Measured properties

Q: What saturation moment per atom has been measured for BaFe12O19 (magnetoplumbite, M-type)?
A: 0.62 μB.

Task: give the experimental result for Ni (extrapolated to 0 K, 0 K).
Answer: saturation moment per atom 0.62 μB

Q: What saturation moment per atom has been measured for YCo5?
A: 1.4 μB.

Q: What saturation moment per atom has been measured for Fe (Im-3m, bcc, 0 K)?
A: 2.2 μB.

Q: What saturation moment per atom has been measured for EuO (film, per Eu atom, 230 nm epitaxial film on MgO(001), for Eu)?
A: 6.9 μB.

Q: What saturation moment per atom has been measured for MgFe2O4 (Fd-3m, polycrystal, spinel, slowly cooled)?
A: 0.16 μB.

Task: give the experimental result for Cu2MnAl.
Answer: saturation moment per atom 1 μB

Task: give the experimental result for MnCoGe (Pnma, TiNiSi type).
Answer: saturation moment per atom 1.4 μB

Q: What saturation moment per atom has been measured for Fe3O4 (0 K)?
A: 0.57 μB.

Task: give the experimental result for MnFe1.5Cr0.5O4 (spinel, 4 K).
Answer: saturation moment per atom 0.25 μB

Q: What saturation moment per atom has been measured for EuFeO3 (orthoferrite, weak ferromagnetic moment of canted antiferromagnet)?
A: 0.008 μB.

Q: What saturation moment per atom has been measured for CoFeAlO4 (Fd-3m, spinel, 0 K)?
A: 0.13 μB.